Values from experiment

composition	band gap (experimental) [eV]
InP (rounded value)	1.4